Laboratory data

composition & method & hardness [GPa] \\
\hline
NbC (Fm-3m, NaCl type, indentation) & experiment & 21.7 \\
SiO2 (quartz, abrasive grain material) & experiment & 10.39 \\
HfB2 (ceramic, hot hardness series, 1173 K) & experiment & 6 \\
Al2O3 (indentation) & experiment & 20.6 \\
TiC (298 K) & experiment & 29 \\
ZrC (ceramic, about 97% dense, 5 vol% free carbon) & experiment & 17.5 \\
ZrB2 (ceramic, hot hardness series, 573 K) & experiment & 12 \\